Reported measurements

Ca2.7Sr0.3Co4O9 (ceramic, chemical diffusion, oxygen non-stoichiometric (O9+delta), for O, 923 to 1023 K) was studied experimentally, and its activation energy of diffusion equals 1.03 eV. Ge (apparent diffusivity, dissociative mechanism, for Co) was studied experimentally, and its activation energy of diffusion equals 1.12 eV. ZnO (P63mc, wurtzite, for Zn, in the basal plane) was studied experimentally, and its activation energy of diffusion equals 1.75 eV. Al (fcc, impurity diffusion, for Mg) was studied experimentally, and its activation energy of diffusion equals 1.2489 eV. Fe (γ, for C) was studied experimentally, and its activation energy of diffusion equals 1.5 eV. As measured, ZnSe (for Fe) is found to have an activation energy of diffusion of 2.9 eV. As measured, GdBaCo2O5 (double perovskite, chemical diffusion, bulk, for O) is found to have an activation energy of diffusion of 0.86 eV. Ge (Fd-3m, diamond, for Ge, 822 to 1164 K) was studied experimentally, and its activation energy of diffusion equals 3.14 eV. Si (for Tl) was studied experimentally, and its activation energy of diffusion equals 3.8 eV. Cu2O (at oxygen pressure 1e-4 atm, for O, 1060 to 1309 K) was studied experimentally, and its activation energy of diffusion equals 1.42 eV. As measured, NaCl (low impurity concentration limit, for Ca, 953 to 1068 K) is found to have an activation energy of diffusion of 1.55 eV. Ge (for Fe, 1023 to 1173 K) was studied experimentally, and its activation energy of diffusion equals 1.1 eV. Ni (for Si) was studied experimentally, and its activation energy of diffusion equals 2.81 eV. As measured, Ni0.762Al0.238 (Pm-3m, L1_2 (Cu3Au type), for Ni, 1193 to 1553 K) is found to have an activation energy of diffusion of 3.173 eV. GaAs (rapid thermal processing, at 2e19 per cm3, for Zn) was studied experimentally, and its activation energy of diffusion equals 2.6 eV. As measured, Pt (fcc, for Pt) is found to have an activation energy of diffusion of 2.89 eV.